ReO3 (cubic, for Re-O) was studied experimentally, and its bond length equals 1.9 Å. SrZrO3 (Pm-3m, perovskite, for Zr-O) was studied experimentally, and its bond length equals 2 Å. KZnF3 (Pm-3m, cubic perovskite, for K-F) was studied experimentally, and its bond length equals 2.9 Å. As measured, PdSe (Pd(3) site, longer pair, for Pd-Se) is found to have a bond length of 2.4 Å. Pd9Ag2Bi2S4 (I4/mmm, thalhammerite, synthetic, average tetragonal substructure, for Pd-Ag, 293 K) was studied experimentally, and its bond length equals 2.9 Å. As measured, TeO2 (P41212, paratellurite, shortest Te-O distance, for Te-O) is found to have a bond length of 1.9 Å. As measured, P2O5 (layer structure polymorph, bridging O, for P-O) is found to have a bond length of 1.6 Å. KH2PO4 (high-temperature tetragonal, for O-H, 293 K) was studied experimentally, and its bond length equals 1.1 Å. As measured, Ti5Te4 (I4/m, Ti5Te4 type, for Ti-Te) is found to have a bond length of 2.8 Å. Sb (within layer, for Sb-Sb) was studied experimentally, and its bond length equals 2.9 Å. As measured, EuMgF4 (Cmcm, for Eu-F) is found to have a bond length of 2.4 Å. NH4PO2F2 (for P-F) was studied experimentally, and its bond length equals 1.5 Å.